Experimental results

## CrSBr (Pmmn, ferromagnetic layers coupled antiferromagnetically)
Experimental results
magnetic order: antiferromagnetic

## CaCu3Ti4O12 (A-site ordered perovskite, G-type)
Experimental results
magnetic order: antiferromagnetic

## MnBi (room-temperature phase)
Experimental results
magnetic order: ferromagnetic

## CuCrSe2 (rhombohedral)
Experimental results
magnetic order: antiferromagnetic

## Cr (Im-3m, α, spin density wave)
Experimental results
magnetic order: antiferromagnetic

## La0.7Ca0.15Sr0.15Mn0.925Ga0.075O3 (R-3c, polycrystal, rhombohedral perovskite)
Experimental results
magnetic order: ferromagnetic

## CrAs (MnP type, double-helical spin structure)
Experimental results
magnetic order: antiferromagnetic

## LaMnO3 (Pnma, ceramic, orthorhombic perovskite, with weak ferromagnetic component)
Experimental results
magnetic order: antiferromagnetic